Reported measurements

| composition | Curie-Weiss temperature [K], experimental |
|---|---|
| Dy (along a) | 169 |